Fe7.8Co39Ni31.2Si6B16 (amorphous, melt-spun wire) | measured | Vickers hardness 670 kgf/mm²
TaC (face-centred cubic) | measured | Vickers hardness 1550 kgf/mm²
Au0.1Pt0.9Ti3 (Pm-3n, W3O type, microhardness, annealed 50 days at 800 C then 62 days at 500 C) | measured | Vickers hardness 1073 kgf/mm²
TiN (298 K) | measured | Vickers hardness 1800 kgf/mm²